When Ta (annealed, HV 10) is measured, the Vickers hardness is 90 kgf/mm². When NbC (cubic) is measured, the Vickers hardness is 2000 kgf/mm². When Ru (HV 5 load, 300 K) is measured, the Vickers hardness is 350 kgf/mm². When Cu (film, electrodeposited, acid electrolyte with hardening additive, dislocation density 2.1e11 cm-2) is measured, the Vickers hardness is 230 kgf/mm².